Experimental results

## (NbSe4)3I (P4/mnc, (NbSe4)3I type, tetragonal, shortest Nb II-Se distance, for Nb-Se)
Experimental results
bond length: 2.576 Å

## K2Pt(CN)4Cl0.32(H2O)2.6 (tetragonal, for Pt-Pt)
Experimental results
bond length: 2.88 Å

## NbS2Cl2 (monoclinic, within discrete S2 groups, for S-S)
Experimental results
bond length: 2.03 Å

## Co1.6Mo6S8 (R-3, rhombohedral, shortest distance from M atom in site 1, for Co-S)
Experimental results
bond length: 2.325 Å

## PbI2 (CdX2 type, for Pb-I)
Experimental results
bond length: 3.227 Å

## Na4Zr2(SiO4)3 (R-3c, mean, for Zr-O)
Experimental results
bond length: 2.081 Å

## InSb (for In-Sb)
Experimental results
bond length: 2.79 Å

## CeP5O14 (P21/c, monoclinic I, mean over coordination polyhedron, for Ce-O)
Experimental results
bond length: 2.475 Å

## SnNi3 (hP8, for Ni-Sn)
Experimental results
bond length: 2.61 Å

## La0.67Ba0.22Sr0.11MnO3 (Pnma, powder, orthorhombic perovskite, shortest of three Mn-O distances, for Mn-O, 298 K)
Experimental results
bond length: 1.84 Å

## KSbS2 (C2/c, for K-S)
Experimental results
bond length: 3.17 Å

## PrBa2Cu3O7 (orthorhombic, Ba-O(3) bond, for Ba-O)
Experimental results
bond length: 2.9402 Å

## Cs2TeBr6 (12-coordinated Cs, for Cs-Br)
Experimental results
bond length: 3.89 Å

## NH4NO3 (Pmmn, IV, shorter of two N-O distances, for N-O)
Experimental results
bond length: 1.24 Å

## RuP4 (P-1, triclinic, average, P atoms with three P neighbours, for P-P)
Experimental results
bond length: 2.228 Å

## Zr0.82Y0.18O1.91 (cubic, for Zr-O)
Experimental results
bond length: 2.15 Å

## KAsF6 (for As-F)
Experimental results
bond length: 1.719 Å

## TiO2 (P42/mnm, rutile, mean over the octahedron, for Ti-O)
Experimental results
bond length: 1.959 Å

## CoP (Pnma, MnP type, within P zigzag chains, for P-P)
Experimental results
bond length: 2.701 Å

## Cu(NH4)2(SO4)2(H2O)6 (shortest pair of rhombically distorted octahedron, for Cu-O)
Experimental results
bond length: 1.96 Å

## LiY(PO3)4 (C2/c, shortest Li-O in LiO4 tetrahedron, for Li-O, 298 K)
Experimental results
bond length: 1.97 Å

## CaBr2 (rutile type, four of the six M-X bonds, for Ca-Br)
Experimental results
bond length: 2.901 Å

## SrPt(CN)4(H2O)5 (C2/m, intra-chain Pt-Pt stacking distance, for Pt-Pt)
Experimental results
bond length: 3.6 Å

## NdTe3 (NdTe3 type (oC16), for Te-Te)
Experimental results
bond length: 3.08 Å

## Cd0.74Zn1.76Fe(P2O7)2 (C2221, mean of four, P3 site, for P-O)
Experimental results
bond length: 1.5408 Å

## Zn(NH3)4Mo(O2)4 (Mo to peroxo oxygen, for Mo-O)
Experimental results
bond length: 1.93 Å

## Cu2.76Mo6S8 (R-3, rhombohedral, shortest intracluster distance, within Mo3 triangle, for Mo-Mo)
Experimental results
bond length: 2.671 Å

## Cs2S6 (terminal and central bonds of S6 chain, approximate, for S-S)
Experimental results
bond length: 2 Å

## LiHg (Pm-3m, CsCl type, for Li-Hg)
Experimental results
bond length: 2.85 Å

## SiO2 (α-quartz, shorter of two Si-O bonds, for Si-O, 298 K)
Experimental results
bond length: 1.603 Å

## Rh(NH3)5Cl3 (Pnma, for Rh-Cl)
Experimental results
bond length: 2.356 Å

## TaSe2 (4s, for Ta-Se)
Experimental results
bond length: 2.6 Å